formula	activation energy of diffusion (measured) [kJ/mol]
Au (for Au, 1031 to 1333 K)	174
Cu (interdiffusion, dilute limit, for Ni, 1038 to 1339 K)	228.2
Ni (for B)	226
Fe0.9907Cr0.0093 (polycrystal, for Cr, 1223 to 1473 K)	286
Cu (for Cu)	196.4
Cd (for In, along c, 433 to 573 K)	73
Fe (Im-3m, bcc, below 1183 K, for Fe)	294
Ag0.5Au0.5 (for Au, 903 to 1283 K)	189.6
Pb (above 420 K, for Cd)	88.9
Se (for Te, 490 K)	39.6
Ag (for Pb, 973 to 1073 K)	159.7
Hf (β, for Hf, 2058 to 2433 K)	159
Ni (chemical diffusion, 0-9 at% Mo, for Mo, 1273 to 1573 K)	269.6
YBa2Cu3O7 (lattice diffusion, approximate value, for O)	100
Fe (α, for Fe)	240
Au (for Co, 700 to 950 K)	174
Au (polycrystal, for In, 973 to 1273 K)	153.7
La (polycrystal, γ, for La, 1140 to 1170 K)	102.6
Fe0.912Cr0.088 (polycrystal, for Fe, 1223 to 1473 K)	257.1
Ag (for In, 773 to 1173 K)	170.8
Al2O3 (R-3c, α, for Fe, 1473 to 1973 K)	300
Pr (polycrystal, β, for Cu, 1086 to 1187 K)	74.5
Al0.24Ni0.76 (polycrystal, high-temperature term of two-exponential fit, for Ni, 965 to 1625 K)	345
CaMg(CO3)2 (R-3, dolomite, in CO2 at 12-93.5 MPa, for O, 918 to 1058 K)	485.96
Co (chemical diffusion, 0-15 at% Mo, for Mo, 1073 to 1573 K)	294.8
Ni (dilute, for Ni)	285
Co (paramagnetic range, for Fe, 1393 to 1573 K)	248.7
Fe (for S, 973 to 1173 K)	231.5
SiO2 (amorphous, vitreous silica, 22Na tracer, Infrasil fused quartz, for Na, 443 to 523 K)	118
Fe (polycrystal, α, paramagnetic, for Fe, 1048 to 1087 K)	281.52
Cu (approximate value, for Zn)	171
MgO (for Ni)	202